Measured properties

Researchers measured B4C (hexagonal) and found that its density is 2.52 g/cm³. Researchers measured RbPdF3 (cubic perovskite) and found that its density is 5.16 g/cm³. When SiO2 (amorphous, Infrasil silica glass, 1273 K) is measured, the density is 2.201 g/cm³. Researchers measured Cu (polycrystal, electrodeposited, pyrophosphate bath) and found that its density is 8.926 g/cm³. Researchers measured Zn (wrought metal) and found that its density is 7.13 g/cm³. When ErSF (P4/nmm, tetragonal PbFCl type) is measured, the density is 7.63 g/cm³. When Cu (initial density of shock-wave samples) is measured, the density is 8.9 g/cm³. Researchers measured U (orthorhombic (α), 298 K) and found that its density is 18.97 g/cm³. Researchers measured Mn (γ, 293.2 K) and found that its density is 7.18 g/cm³. When Ca(PO3)2 (tetragonal) is measured, the density is 2.82 g/cm³. When Ti (polycrystal, commercial purity (JIS grade 2, TP340)) is measured, the density is 4.51 g/cm³. When Pd (commercial purity) is measured, the density is 12 g/cm³. When Na3(CrMo6O24H6)(H2O)8 (P-1, X-ray density) is measured, the density is 2.99 g/cm³. When Ni0.973W0.027 (polycrystal, 293 K) is measured, the density is 9.28 g/cm³. When P (red phosphorus, type V, prepared at 595 C for 20 h) is measured, the density is 2.38 g/cm³. Researchers measured C (Fd-3m, film, diamond, high-quality CVD film) and found that its density is 3.51 g/cm³. Researchers measured Ra (298 K) and found that its density is 5.5 g/cm³. Researchers measured La2O3 (hexagonal) and found that its density is 6.565 g/cm³. Researchers measured Cu (electrolytic copper) and found that its density is 8.92 g/cm³. When In4SnS4 (cubic, calculated from X-ray cell) is measured, the density is 4.981 g/cm³. When V (cubic, 175 K) is measured, the density is 6.027 g/cm³. Researchers measured CsClO3 and found that its density is 3.57 g/cm³. Researchers measured CoSO4(H2O)6 (monoclinic, relative to water at 15 C, 288 K) and found that its density is 2.019 g/cm³. Researchers measured Mn(ICl4)2(H2O)8 (263 K) and found that its density is 2.416 g/cm³. Researchers measured Nb0.68Ti0.32 (300 K) and found that its density is 7.3 g/cm³. Researchers measured (Y2O3)0.948(ZrO2)0.052 and found that its density is 5.057 g/cm³. Researchers measured Al (typical engineering figure) and found that its density is 2.72 g/cm³. Researchers measured K2LiBO3 (C2, calculated from the measured cell) and found that its density is 2.5 g/cm³. Researchers measured Br2 (solid, 123 K) and found that its density is 4.05 g/cm³. When SiC (ceramic, sintered with Al2O3 additive) is measured, the density is 3.2 g/cm³. Researchers measured MoSi2 (I4/mmm, C11b) and found that its density is 6.3 g/cm³. When Co0.8Cd0.2Fe2O4 (Fd-3m, ceramic, cubic spinel, 298 K) is measured, the density is 5.434 g/cm³.